[experimental] Pr2Ru2O7 (Fd-3m, pyrochlore): unit cell = a = 10.36 Å